[experimental] NaCa5H4(AsO4)5(H2O)4 (at 589 nm, mcnearite, greatest principal value): refractive index = 1.6
[experimental] HfO2 (film): refractive index = 2
[experimental] Y2O3 (film, approximate, at midpoint of transparency range): refractive index = 1.8
[experimental] NaNO2 (Imm2, at 589 nm, orthorhombic, least principal value): refractive index = 1.4